formula	work function (experimental) [eV]
Al (metal gate in Al-SiO2-Si diode)	4.1
Ag	4.49